{"formula": "Fe8(OH)16CO3 (green rust GR1, Fe(III) doublet D3, for Fe, 78 K)", "source": "lab-measured", "quadrupole splitting [mm/s]": 0.43}
{"formula": "BaFe12O19 (hexaferrite, 12k site, for Fe, 80 K)", "source": "lab-measured", "quadrupole splitting [mm/s]": 0.4}
{"formula": "FeNbO4 (Fe3+ doublet, for Fe, 300 K)", "source": "lab-measured", "quadrupole splitting [mm/s]": 0.39}
{"formula": "Zn0.99Fe0.01O (P63mc, powder, zincite, as-milled, nominal composition, for Fe, 298 K)", "source": "lab-measured", "quadrupole splitting [mm/s]": 0.49}
{"formula": "FeS2 (cubic, for Fe)", "source": "lab-measured", "quadrupole splitting [mm/s]": 0.635}
{"formula": "Mg0.914Fe0.076Al1.999O4 (Fd-3m, spinel, Fe2+, larger-splitting doublet; quenched from 1000 C, for Fe, 80 K)", "source": "lab-measured", "quadrupole splitting [mm/s]": 2.83}
{"formula": "EuFe4P12 (Im-3, filled skutterudite, for Fe, 77 K)", "source": "lab-measured", "quadrupole splitting [mm/s]": 0.57}
{"formula": "Ti0.824Fe0.176 (β, 20 wt% Fe, homogenized, for Fe, 298 K)", "source": "lab-measured", "quadrupole splitting [mm/s]": 0.22}
{"formula": "FeOOH (feroxyhite (δ'-FeOOH), paramagnetic doublet, poorly crystalline, for Fe, 298 K)", "source": "lab-measured", "quadrupole splitting [mm/s]": 0.69}
{"formula": "Zn0.9Fe2.1O4 (powder, spinel, octahedral B site, non-magnetic doublet component, for Fe, 298 K)", "source": "lab-measured", "quadrupole splitting [mm/s]": 0.44}
{"formula": "Gd(Fe0.83Al0.17)12 (I4/mmm, ThMn12 type, subspectrum III, tentatively 8j site, annealed, error 0.04, for Fe, 298 K)", "source": "lab-measured", "quadrupole splitting [mm/s]": 0.06}
{"formula": "Sr0.95Ca0.05Fe0.5Co0.5O2.67 (cubic perovskite, doublet C of three-doublet fit, for Fe, 298 K)", "source": "lab-measured", "quadrupole splitting [mm/s]": 0.16}
{"formula": "FeO(OH) (powder, akaganeite (β), doublet D1, Cl-containing, undoped, sample Aka-0.40, for Fe, 298 K)", "source": "lab-measured", "quadrupole splitting [mm/s]": 0.54}
{"formula": "Fe3(PO4)2(OH)2 (barbosalite, Fe3+, 47% area, natural sample 1, for Fe, 298 K)", "source": "lab-measured", "quadrupole splitting [mm/s]": 0.41}
{"formula": "Fe3(PO4)2(H2O)4 (Fe site 1, for Fe, 4.2 K)", "source": "lab-measured", "quadrupole splitting [mm/s]": 2.5}
{"formula": "FeOCl (polycrystal, for Fe, 300 K)", "source": "lab-measured", "quadrupole splitting [mm/s]": 0.954}
{"formula": "Fe1.04Se (P4/nmm, anti-PbO type, for Fe, 298 K)", "source": "lab-measured", "quadrupole splitting [mm/s]": 0.26}
{"formula": "Na2MgFeF7 (powder, for Fe, 298 K)", "source": "lab-measured", "quadrupole splitting [mm/s]": 0.49}
{"formula": "FeOOH (akaganeite (β), first of two doublets, for Fe, 297 K)", "source": "lab-measured", "quadrupole splitting [mm/s]": 0.55}
{"formula": "Fe2O3 (R-3c, hematite, weakly ferromagnetic state above Morin transition, negative sign, for Fe)", "source": "lab-measured", "quadrupole splitting [mm/s]": 0.2}
{"formula": "Cu0.91Fe0.09O (powder, monoclinic, doublet D1, more asymmetric Fe3+ site, crystallites about 37-40 nm, for Fe, 298 K)", "source": "lab-measured", "quadrupole splitting [mm/s]": 1.1}
{"formula": "FeO(OH) (akaganeite (β), paramagnetic outer doublet, O3(OH)3 site, approximate, for Fe)", "source": "lab-measured", "quadrupole splitting [mm/s]": 0.95}
{"formula": "Fe0.75Mg0.25O (Fm-3m, NaCl structure, for Fe, 300 K)", "source": "lab-measured", "quadrupole splitting [mm/s]": 0.32}
{"formula": "Fe3Zn10 (I-43m, Γ, site B, approximate, for Fe, 298 K)", "source": "lab-measured", "quadrupole splitting [mm/s]": 0.5}